Laboratory data

When PtMnSb (C1b) is measured, the magnetic order is ferromagnetic.